Experimental results

composition	heat capacity (experimental) [J/(mol K)]
ZnCl2	79.8